Tin diselenide has a band gap of about 1.0 eV.

The accepted value for the band gap of BaCdGeSe4 is approximately 1.77 eV.

CuGa0.75In0.25Se2 is known to have a band gap of approximately 1.46 eV.

Another example is palladium diselenide, with a band gap of 0.4 eV.

Another example is germanium diselenide (GeSe2), with a band gap of 2.5 eV.

Consider (TaSe4)2I, which has a band gap of approximately 0.26 eV.